Reported measurements

InAs (at 413.3 nm) by measurement -> reflectance 41.2 %
Au (film, at 1500 nm, electrolytically deposited) by measurement -> reflectance 97.3 %
W (at 600 nm, polished, near-normal incidence) by measurement -> reflectance 53.1 %
ZnCO3 (at 11500 nm, smithsonite) by measurement -> reflectance 18 %
W (at 1000 nm, polished, near-normal incidence) by measurement -> reflectance 57.6 %
FeO(OH) (Cmc21, at 650 nm, lepidocrocite, γ, minimum over polarisation) by measurement -> reflectance 10.4 %
Ni (film, at 385 nm, electrolytically deposited) by measurement -> reflectance 49.6 %
Al (film, at 644 nm, evaporated) by measurement -> reflectance 89.5 %